Reported measurements

When Hf (W0 in W = W0 + alpha T, extrapolated to 0 K) is measured, the work function is 3.65 eV.
When Ag (Fm-3m, fcc) is measured, the work function is 4.73 eV.
When Pd (Richardson work function, not temperature-corrected) is measured, the work function is 4.99 eV.
Researchers measured W (Richardson plot value, not corrected for temperature dependence, 1400 to 2400 K) and found that its work function is 4.52 eV.
When Y5Si3 is measured, the work function is 3.5 eV.
When Cu (film, pure film before Ni addition) is measured, the work function is 4.57 eV.
Researchers measured CoSi2 and found that its work function is 4.4 eV.
When Mo ((001) face) is measured, the work function is 4.5 eV.